Measurements on CrSBr (electronic gap, n-type, scanning tunneling spectroscopy) yield a band gap of 1.5 eV.

Measurements on SiC (hexagonal, 300 K) yield a band gap of 2.99 eV.

Measurements on Cu1.95Zn1.1Sn0.96Se4 (powder, kesterite, surface photovoltage transients, 193 K) yield a band gap of 1.0 eV.

By experiment, one obtains for AgInS2 (I-42d, chalcopyrite, direct, photoconductivity, 300 K) a band gap of 1.91 eV.

By experiment, one obtains for GaAs (conduction band onset above valence band maximum, clean (110) surface) a band gap of 1.4 eV.

Measurements on SnTe (Fm-3m, NaCl type, at L) yield a band gap of 0.18 eV.

By experiment, one obtains for Ga2O3 (C2/m, β, XPS O 1s energy loss) a band gap of 4.54 eV.

Measurements on Sb2S3 (Pnma, stibnite) yield a band gap of 1.72 eV.